Experimental results

## Fe3C (third-order Birch-Murnaghan fit)
Experimental results
bulk modulus: 174 GPa

## CaCO3 (R-3c, calcite)
Experimental results
bulk modulus: 70.8 GPa

## MgO (powder)
Experimental results
bulk modulus: 168 GPa

## FeO (wustite)
Experimental results
bulk modulus: 152.3 GPa

## Al2O3 (R-3c, corundum, adiabatic, Voigt-Reuss-Hill average, 298 K)
Experimental results
bulk modulus: 251.9 GPa

## Mg3Al2Si3O12 (Ia-3d, pyrope garnet, isothermal, 298 K)
Experimental results
bulk modulus: 175 GPa

## CoSb3 (powder)
Experimental results
bulk modulus: 84 GPa

## MgSiO3 (post-perovskite, zero-pressure value from equation-of-state fit to high-pressure data)
Experimental results
bulk modulus: 248 GPa

## Pb (polycrystal, fcc)
Experimental results
bulk modulus: 44.7 GPa

## Ge25Se75 (amorphous, derived from Young's modulus and Poisson's ratio)
Experimental results
bulk modulus: 13.69 GPa

## Be (P63/mmc, hcp)
Experimental results
bulk modulus: 115 GPa

## Mg3Al2Si3O12 (Ia-3d, pyrope, 300 K)
Experimental results
bulk modulus: 169 GPa

## Y (adiabatic, 293 K)
Experimental results
bulk modulus: 41 GPa

## KCl (from single-crystal elastic constants, 448 K)
Experimental results
bulk modulus: 15.9 GPa

## MgAl2O4 (spinel, adiabatic)
Experimental results
bulk modulus: 196.9 GPa

## SiO2 (β-SiO2, adiabatic, 873 K)
Experimental results
bulk modulus: 56.4 GPa